formula & method & bond length [Å] \\
\hline
Mg (hcp, for Mg-Mg, 298 K) & experiment & 3.2 \\
IrHo3I3 (P21/m, shortest, for Ho-Ho, 293 K) & experiment & 3.523 \\
Pr2W2O9 (P21/c, shortest W(2)-O distance, for W-O) & experiment & 1.72 \\
S8O (average S-S; bonds next to the S bearing O are 2.20 A, for S-S) & experiment & 2.04 \\